Experimental results

Q: What reflectance has been measured for Ni9BiTeS8 (P4/mmm, at 589 nm, tellurohauchecornite, R1, lower value of anisotropic polished section)?
A: 45.6 %.

Q: What reflectance has been measured for Ir (at 5000 nm)?
A: 94 %.

Q: What reflectance has been measured for PtSb0.73Bi0.27 (at 580 nm, stumpflite, R2, polished section)?
A: 65.6 %.

Task: give the experimental result for Cu (at 632 nm).
Answer: reflectance 92 %

Q: What reflectance has been measured for AgBiS2 (at 580 nm, matildite, R2, higher reflectance in polished section)?
A: 47.3 %.

Task: give the experimental result for Al (film, at 10000 nm, freshly evaporated).
Answer: reflectance 98 %

Task: give the experimental result for As (arsenolamprite, in air, visible light, rounded).
Answer: reflectance 45 %

Q: What reflectance has been measured for FeS2 (Pa-3, pyrite, white light)?
A: 54.5 %.

Task: give the experimental result for Ag2SnFeS4 (at 540 nm, hocartite, in the basal plane).
Answer: reflectance 24.3 %

Task: give the experimental result for C (at 589 nm, graphite, minimum over orientations, anisotropic).
Answer: reflectance 5 %

Task: give the experimental result for Ag (at 251 nm, freshly prepared polished mirror).
Answer: reflectance 34.1 %

Q: What reflectance has been measured for Pd (at 450 nm, specular)?
A: 54 %.

Task: give the experimental result for Fe (Im-3m, at 400 nm, bcc, native iron mineral, polished section).
Answer: reflectance 51.3 %

Q: What reflectance has been measured for Pt (film, at 1500 nm, electrolytically deposited, normal incidence)?
A: 77.7 %.

Q: What reflectance has been measured for FeO(OH) (Cmc21, at 589 nm, lepidocrocite, γ, maximum over polarisation)?
A: 15.9 %.

Task: give the experimental result for MnO(OH) (P21/c, at 370 nm, manganite, mean over grains, unpolarised, polished section in air).
Answer: reflectance 19.3 %

Task: give the experimental result for Al (at 9000 nm, polished surface).
Answer: reflectance 97 %

Task: give the experimental result for Zn (at 578 nm).
Answer: reflectance 79 %

Task: give the experimental result for Zn (at 10000 nm, approximate).
Answer: reflectance 98 %

Q: What reflectance has been measured for Cu3Se2 (at 650 nm, umangite, R'e, apparent extraordinary ray, may be oblique to c, along c)?
A: 14.6 %.

Q: What reflectance has been measured for FeS2 (pyrite, polished ore mineral, visible light, rounded)?
A: 54 %.

Q: What reflectance has been measured for Sb2S3 (at 589 nm, stibnite, greatest principal value)?
A: 44.3 %.

Task: give the experimental result for C (Fd-3m, at 600 nm, diamond, natural diamond).
Answer: reflectance 17.17 %

Q: What reflectance has been measured for Pt (at 650 nm, native platinum, cubic)?
A: 74.3 %.

Q: What reflectance has been measured for Pb5Sb4S11 (at 579 nm, boulangerite, monoclinic, polarised perpendicular to c (Rg), in the basal plane)?
A: 40.4 %.

Q: What reflectance has been measured for GaAs (at 1e+06 nm, at 300 GHz, partly sample-dependent)?
A: 32 %.

Task: give the experimental result for CaO (at 589 nm).
Answer: reflectance 8.7 %

Q: What reflectance has been measured for Pt (at 630 nm)?
A: 67 %.

Task: give the experimental result for PdHg (potarite, natural mineral, in air).
Answer: reflectance 60 %

Task: give the experimental result for Se (P3121, at 700 nm, trigonal, in the basal plane).
Answer: reflectance 26.3 %

Q: What reflectance has been measured for ZnO (zincite, rounded value)?
A: 10 %.

Task: give the experimental result for Ag2Te (at 640 nm, hessite, Rp, lower principal reflectance).
Answer: reflectance 37.4 %